{"formula": "HgBa2Ca2Cu3O8", "source": "experimental", "superconducting temperature [K]": 135}